Reported measurements

formula	density (experimental) [g/cm³]
Ag2CdGeS4 (Pmn21, orthorhombic, Pmn2_1, X-ray density)	4.8334
Te (hexagonal-rhombohedral, metallic)	6.24
TaSi2 (P6222, C40)	9.1
Tm (hex)	9.31
Ir2Si	17.066
Pu (α, monoclinic)	19.73
Rb2U2O5Cl4(H2O)2 (P21/c)	4.27
PbSO4	6.34
YbAl3(BO3)4 (R32, X-ray density)	4.574
SiO2 (P6222, β-quartz, 863 K)	2.5334
HfC (theoretical (fully dense))	12.6
Hg3Se2Br2 (orthorhombic, calculated from lattice parameters)	7.58
Al2SiO5 (P-1, kyanite, given as specific gravity)	3.59
Ru(NH3)6Cl2 (Fm-3m)	1.8
HgNO3(H2O) (monoclinic, 277 K)	4.785
MgAlB14 (nominal composition, metal sites partly occupied)	2.6